Experimental results

Task: give the experimental result for UAl3 (293 K).
Answer: density 6.7 g/cm³

Q: What density has been measured for MnSiO3 (rhodonite)?
A: 3.6 g/cm³.

Q: What density has been measured for Ca3Al2(SiO4)3 (grossularite)?
A: 3.61 g/cm³.

Task: give the experimental result for NiAlFeO4 (spinel).
Answer: density 5 g/cm³

Q: What density has been measured for CeTmS3 (CeTmS3 type)?
A: 5.8 g/cm³.

Q: What density has been measured for BeAl2O4 (chrysoberyl, natural cat's-eye)?
A: 3.73 g/cm³.

Task: give the experimental result for IBr (298 K).
Answer: density 4.41 g/cm³

Task: give the experimental result for Ba(Dy0.5Nb0.5)O3 (perovskite-type).
Answer: density 6.922 g/cm³

Task: give the experimental result for Al2PO4(OH)3 (augelite).
Answer: density 2.711 g/cm³

Task: give the experimental result for Co2Mn3O8 (Pmn21, orthorhombic).
Answer: density 5.13 g/cm³

Task: give the experimental result for HBO2 (II, monoclinic).
Answer: density 2.04 g/cm³

Q: What density has been measured for (UO2(OH)2)8(Pb(OH)2)2(H2O)4 (fourmarierite)?
A: 6.046 g/cm³.

Task: give the experimental result for Lu2O3 (Ia-3, bixbyite).
Answer: density 9.39 g/cm³

Q: What density has been measured for PbF2 (298 K)?
A: 8.445 g/cm³.

Q: What density has been measured for HfS2 (hexagonal)?
A: 6 g/cm³.

Q: What density has been measured for KGaAs2O7 (triclinic, calculated from X-ray cell)?
A: 4.065 g/cm³.

Task: give the experimental result for Au2Bi (maldonite, specific gravity of mineral).
Answer: density 15.46 g/cm³

Q: What density has been measured for K5B(SO4)4 (P41, calculated from X-ray cell)?
A: 2.466 g/cm³.

Q: What density has been measured for NaCa2Al5Si5O20(H2O)6 (thomsonite)?
A: 2.386 g/cm³.

Q: What density has been measured for Zn (polycrystal, 99.993% Zn, cast, 298 K)?
A: 7.13 g/cm³.

Q: What density has been measured for KF (220 K)?
A: 2.5427 g/cm³.

Task: give the experimental result for HgS (powder, artificial vermilion pigment).
Answer: density 8.09 g/cm³

Task: give the experimental result for SiO2 (moganite).
Answer: density 2.52 g/cm³

Task: give the experimental result for (Sb7Se8Br2)(Sb13Se16Br2)(AlBr4)8 (monoclinic, calculated from X-ray cell).
Answer: density 4.3 g/cm³

Task: give the experimental result for Zn3(PO4)2(H2O)4.
Answer: density 3.109 g/cm³

Task: give the experimental result for U (Cmcm, α, orthorhombic, calculated density, 298 K).
Answer: density 19.04 g/cm³

Task: give the experimental result for MgSiO3 (monoclinic pyroxene (clinoenstatite)).
Answer: density 3.192 g/cm³

Task: give the experimental result for CaPb3Al2Si10O24(OH)6 (P63/mmc, wickenburgite, calculated from X-ray cell).
Answer: density 3.88 g/cm³

Task: give the experimental result for Si (diamond).
Answer: density 2.3 g/cm³

Q: What density has been measured for CrSi (P213, FeSi type)?
A: 5.44 g/cm³.

Q: What density has been measured for Be3Al2Si6O18 (P6/mcc, beryl, synthetic hydrothermal aquamarine, Fe-doped, contains water)?
A: 2.69 g/cm³.

Q: What density has been measured for NH4Ce(SO4)2(H2O)4 (monoclinic, 300 K)?
A: 2.523 g/cm³.